Laboratory data

Experiments find that Na2O (Fm-3m, C1 (antifluorite), 298 K) has a formation enthalpy of -418 kJ/mol. Experiments find that UOBr3 (298 K) has a formation enthalpy of -954 kJ/mol. Experiments find that LiCl(H2O) (cubic) has a formation enthalpy of -712 kJ/mol. Experiment gives FeSi a formation enthalpy of -78 kJ/mol. Experiments find that AgCNO (cyanate) has a formation enthalpy of -95.44 kJ/mol. Experiments find that Mg2Sn has a formation enthalpy of -83.6 kJ/mol. Experiment gives FeCO3 (siderite, 298.15 K) a formation enthalpy of -752 kJ/mol. Experiments find that InP (F-43m, zincblende, 300 K) has a formation enthalpy of -75.3 kJ/mol. Experiments find that CdSe (α, hexagonal, 298 K) has a formation enthalpy of -136 kJ/mol. Experiment gives Cr3C2 (298.15 K) a formation enthalpy of -69.04 kJ/mol. Experiments find that SiO2 (low quartz, 298.15 K) has a formation enthalpy of -910.86 kJ/mol. Experiment gives SiO2 (α tridymite, 298 K) a formation enthalpy of -907.49 kJ/mol. Experiments find that Mg2Sn (Fm-3m, calcium fluoride structure) has a formation enthalpy of -78 kJ/mol. Experiment gives Se4N4 (298 K) a formation enthalpy of 704 kJ/mol. Experiments find that SiO2 (amorphous, 298 K) has a formation enthalpy of -897.44 kJ/mol. Experiments find that NaVO3 (298 K) has a formation enthalpy of -1151 kJ/mol. Experiments find that U3O8 (orthorhombic, 298 K) has a formation enthalpy of -3574 kJ/mol. Experiment gives HfC (298 K) a formation enthalpy of -208 kJ/mol. Experiments find that AgCd (298 K) has a formation enthalpy of -10.9 kJ/mol. Experiments find that CeN (298 K) has a formation enthalpy of -331 kJ/mol. Experiment gives SnO2 (cassiterite, 298 K) a formation enthalpy of -580.74 kJ/mol. Experiments find that Ni3Si (Pm-3m, L12) has a formation enthalpy of -148.5 kJ/mol. Experiment gives Al3Ti (298 K) a formation enthalpy of -146.44 kJ/mol. Experiment gives TiC (face-centred cubic, 298 K) a formation enthalpy of -183.8 kJ/mol. Experiment gives NiS (millerite, 298.15 K) a formation enthalpy of -84.9 kJ/mol. Experiment gives CrO2 (298 K) a formation enthalpy of -596.6 kJ/mol. Experiments find that MnSe has a formation enthalpy of -154.9 kJ/mol. Experiment gives PdO (298 K) a formation enthalpy of -112.55 kJ/mol. Experiments find that Ta2O5 (β, orthorhombic) has a formation enthalpy of -2045.3 kJ/mol. Experiments find that SiO2 (amorphous, 298.15 K) has a formation enthalpy of -903.2 kJ/mol. Experiment gives ZnI2 (tetragonal, 298 K) a formation enthalpy of -208.2 kJ/mol. Experiments find that PbO2 (298.15 K) has a formation enthalpy of -276.97 kJ/mol.